Measured properties

By experiment, one obtains for Fe2O3 (R-3c, hematite, 473 K) a volume thermal expansion coefficient of 27 10⁻⁶/K. By experiment, one obtains for Al2SiO5 (andalusite, 673 K) a volume thermal expansion coefficient of 29 10⁻⁶/K. Measurements on Ca3Al2Si3O12 (grossular) yield a volume thermal expansion coefficient of 28 10⁻⁶/K. Measurements on Al0.8Ga0.2PO4 (F-43m, powder, high-cristobalite, above the low-high cristobalite transition) yield a volume thermal expansion coefficient of 12 10⁻⁶/K. By experiment, one obtains for Al0.5Ga0.5PO4 (F-43m, powder, high-cristobalite, above the low-high cristobalite transition) a volume thermal expansion coefficient of 17 10⁻⁶/K. By experiment, one obtains for Al (273 K) a volume thermal expansion coefficient of 68 10⁻⁶/K. By experiment, one obtains for Fe3C (cementite, mean coefficient) a volume thermal expansion coefficient of 38 10⁻⁶/K. By experiment, one obtains for CaO a volume thermal expansion coefficient of 29 10⁻⁶/K. By experiment, one obtains for MgO (Fm-3m, periclase, assessed, 500 K) a volume thermal expansion coefficient of 38 10⁻⁶/K. By experiment, one obtains for Sn (β, 273 K) a volume thermal expansion coefficient of 60 10⁻⁶/K. By experiment, one obtains for KF (Fm-3m, NaCl structure) a volume thermal expansion coefficient of 97 10⁻⁶/K. By experiment, one obtains for Pb (600 K) a volume thermal expansion coefficient of 105 10⁻⁶/K. By experiment, one obtains for H2O (P63/mmc, ice Ih, 173 K) a volume thermal expansion coefficient of 85 10⁻⁶/K. Measurements on ZnAl2O4 (Fd-3m, powder, spinel, 298 to 1100 K) yield a volume thermal expansion coefficient of 31 10⁻⁶/K. Measurements on TeO2 (tetragonal) yield a volume thermal expansion coefficient of 47 10⁻⁶/K. Measurements on Pt (273 to 1073 K) yield a volume thermal expansion coefficient of 29 10⁻⁶/K.